Laboratory data

LaB6 (Pm-3m, CaB6 type) | experimental | unit cell a = 4.17 Å
SmTiFe10 (I4/mmm, ThMn12 type) | experimental | unit cell a = 8.57 Å, c = 4.8 Å
IrMn3N (Pm-3m, cubic antiperovskite) | experimental | unit cell a = 3.91 Å
Mn4Be3(SiO4)3S (helvine) | experimental | unit cell a = 8.25 Å
SmCr2B6 (298 K) | experimental | unit cell a = 6.57 Å, b = 8.31 Å, c = 3.1 Å
SnSe (orthorhombic, layered distorted rock salt) | experimental | unit cell a = 11.49 Å, b = 4.44 Å, c = 4.13 Å
Fe3Si (Fm-3m, BiF3 type) | experimental | unit cell a = 5.65 Å
AlPO4 (291 K) | experimental | unit cell a = 4.94 Å, c = 10.96 Å
WC0.43 (P-31m, ε-W2C, trigonal, composition from chemical analysis) | experimental | unit cell a = 5.18 Å, c = 4.72 Å
K3H(TiO)4(SiO4)3(H2O)4 (powder, cubic, pharmacosiderite type) | experimental | unit cell a = 7.76 Å
SrGa2S4 (powder, orthorhombic, doped with 6 mol% Eu2+, main phase of multiphase sample) | experimental | unit cell a = 20.86 Å, b = 20.49 Å, c = 12.22 Å
Mn19Si33 (Nowotny chimney ladder, tetragonal) | experimental | unit cell a = 5.52 Å
BaFe12O19 | experimental | unit cell a = 5.88 Å, c = 23.2 Å
Mn3O4 (ceramic, hausmannite (tetragonally distorted spinel), face-centred spinel-type cell) | experimental | unit cell a = 8.14 Å, c = 9.45 Å
Kr (Fm-3m, fcc, low-temperature solid) | experimental | unit cell a = 5.81 Å
NbSi2 (P6222, C40) | experimental | unit cell a = 4.8 Å, c = 6.59 Å
Mg2.08Si1.16O2.8(OH)3.2 (R-3m, phase E) | experimental | unit cell a = 2.98 Å, c = 13.91 Å
Ba3MgTa2O9 (P-3m1, trigonal) | experimental | unit cell a = 5.78 Å, c = 7.07 Å
Ga(PO3)3 (C form) | experimental | unit cell a = 10.51 Å, b = 18.91 Å, c = 9.32 Å
Mn(ReO4)2 (P-3m1, trigonal) | experimental | unit cell a = 5.87 Å, c = 6.08 Å
BaFeF5 (P4, BaFeF5 type) | experimental | unit cell a = 14.92 Å
Ca2Al2SiO6(OH)2 (kamaishilite) | experimental | unit cell a = 8.85 Å, c = 8.77 Å
CuInSe2 (zincblende, high-temperature phase) | experimental | unit cell a = 5.8 Å
Rb2LiYCl6 (Fm-3m, elpasolite (cubic K2NaAlF6 type)) | experimental | unit cell a = 10.34 Å
UAl2 (Fd-3m, cubic Laves phase (MgCu2 type)) | experimental | unit cell a = 7.79 Å
Zr5Si3 (hexagonal) | experimental | unit cell c = 5.55 Å
Na2BaCa(PO4)2 (P-3m1) | experimental | unit cell a = 5.43 Å, c = 7.35 Å
MnNi0.65V1.35O4 (Fd-3m, spinel) | experimental | unit cell a = 8.47 Å
Bi4Te2S (R-3m, joseite B) | experimental | unit cell a = 4.34 Å, c = 40.83 Å
HoNi4Au (F-43m, powder, MgSnCu4 type) | experimental | unit cell a = 7 Å
AgFe3(SO4)2(OH)6 (R3m, argentojarosite, synthetic material) | experimental | unit cell c = 16.43 Å
TlBF4 (BaSO4 type) | experimental | unit cell a = 9.47 Å, b = 5.81 Å, c = 7.4 Å